Experimental results

LaB6 ((210) face, clean, bulk B/La = 6.09, 298 K) | experimental | work function 2.55 eV
Si ((111) face, 2x1 reconstructed surface) | experimental | work function 4.85 eV
U (film, deposited on W(113)) | experimental | work function 3.67 eV
Ga | experimental | work function 4.5 eV
CeB6 | experimental | work function 2.59 eV
Re (P63/mmc, polycrystal, hcp) | experimental | work function 4.9 eV
Cd (clean surface in vacuum) | experimental | work function 4.28 eV
Y2O3 (activated at 1723-1773 K) | experimental | work function 2 eV
Ni17Y2 (thermionic, at maximum emission current, 1250 to 1500 K) | experimental | work function 3.85 eV
W (film, evaporated, ordered state) | experimental | work function 4.66 eV
Pr (mean of literature values, surface cleanliness less certain) | experimental | work function 2.7 eV
W (Im-3m, (110) face, bcc) | experimental | work function 5.11 eV
Zn (average of many determinations) | experimental | work function 4.24 eV
Sm2O3 (effective thermionic work function at T, 1850 K) | experimental | work function 3.1 eV
Ni (polycrystal) | experimental | work function 5.01 eV
Zn2Mo3O8 (film, n-type, polycrystalline film) | experimental | work function 4.6 eV